By experiment, one obtains for NaB3O5(H2O)2 (C2/c, at 589 nm, ameghinite, least principal value) a refractive index of 1.429.

Measurements on BeMg3Al8O16 (at 589 nm, taaffeite, greatest principal value) yield a refractive index of 1.72.

Measurements on SbSI (least principal value) yield a refractive index of 2.7.

Measurements on CdS (film, at 600 nm, evaporated film) yield a refractive index of 2.6.

By experiment, one obtains for CsPu2Cl7 (at 589 nm) a refractive index of 1.85.

By experiment, one obtains for Ca4MgAl4(PO4)6(OH)4(H2O)12 (C2/c, at 589 nm, montgomeryite, least principal value) a refractive index of 1.572.

By experiment, one obtains for Na2Ca(CO3)2 (at 589 nm, hexagonal, in the basal plane) a refractive index of 1.547.

By experiment, one obtains for GaAs (at 10600 nm, cubic, point group -43m) a refractive index of 3.3.

Measurements on TiN0.4C0.6 (at 650 nm) yield a refractive index of 1.95.

Measurements on FeSO4(H2O)7 (P21/c, at 589 nm, melanterite, middle principal value) yield a refractive index of 1.4782.

Measurements on CsI (film, near-infrared) yield a refractive index of 1.742.

By experiment, one obtains for InP (at 413.3 nm) a refractive index of 4.395.